Reported measurements

## InSb (F-43m, zincblende, doped, among the better reported values, 77 K)
Lab-measured results
hole mobility: 10000 cm²/(V s)

## SiC (P63mc, 6H, 600 K)
Lab-measured results
hole mobility: 8 cm²/(V s)

## GaN (film, p-type, Mg-doped, acceptor concentration 4e19 cm-3, Hall, 300 K)
Lab-measured results
hole mobility: 6 cm²/(V s)

## CdTe (low field, 300 K)
Lab-measured results
hole mobility: 90 cm²/(V s)

## GaAs (F-43m, zincblende, p-type, resistivity 1 ohm cm, 300 K)
Lab-measured results
hole mobility: 300 cm²/(V s)

## Cu2GeS3 (3e+17 carriers per cm³, p-type, Hall, 300 K)
Lab-measured results
hole mobility: 360 cm²/(V s)

## Pb0.985K0.015Te0.70Se0.25S0.05 (4.9e+19 carriers per cm³, Hall, 298 K)
Lab-measured results
hole mobility: 269 cm²/(V s)

## InSb (purest material, drift, 300 K)
Lab-measured results
hole mobility: 850 cm²/(V s)

## Zn3As2 (7.3e+17 carriers per cm³, p-type, 300 K)
Lab-measured results
hole mobility: 160 cm²/(V s)

## GaAs (film, 1.2e+18 carriers per cm³, p-type, Mn-doped, Hall, 296 K)
Lab-measured results
hole mobility: 180 cm²/(V s)

## Te (300 K)
Lab-measured results
hole mobility: 800 cm²/(V s)

## ZnO (film, 1.1e+16 carriers per cm³, p-type, N-doped)
Lab-measured results
hole mobility: 16 cm²/(V s)

## Si (lightly doped, lattice mobility, drift, 300 K)
Lab-measured results
hole mobility: 475 cm²/(V s)

## GeTe (R3m, 8e+20 carriers per cm³, rhombohedral, Hall, 300 K)
Lab-measured results
hole mobility: 56 cm²/(V s)

## PtSb2
Lab-measured results
hole mobility: 1400 cm²/(V s)

## CuInSe2 (2.2e+17 carriers per cm³, p-type, Cu:In:Se = 23.7:26.2:50)
Lab-measured results
hole mobility: 30 cm²/(V s)

## Si (film, 3.5e+16 carriers per cm³, p-type, Ga-doped, LPE from In, cooled 1 C/min)
Lab-measured results
hole mobility: 226 cm²/(V s)

## ZnCr2Se4 (Fd-3m, 5.2e+16 carriers per cm³, spinel, undoped, not annealed, Hall, 298 K)
Lab-measured results
hole mobility: 6 cm²/(V s)

## SiC (β (cubic))
Lab-measured results
hole mobility: 50 cm²/(V s)

## Sb2Te3 (film, 2.4e+19 carriers per cm³, 61.4% Te, deposited at 150 C, Hall)
Lab-measured results
hole mobility: 186 cm²/(V s)

## GaN
Lab-measured results
hole mobility: 35 cm²/(V s)

## PbS (Fm-3m, rock salt, intrinsic, 300 K)
Lab-measured results
hole mobility: 700 cm²/(V s)

## BP (Hall, 300 K)
Lab-measured results
hole mobility: 500 cm²/(V s)

## In2Bi (295 K)
Lab-measured results
hole mobility: 360 cm²/(V s)